compound & method & elastic constant C11 [GPa] \\
\hline
ZnS (F-43m, zincblende) & experiment & 106.7 \\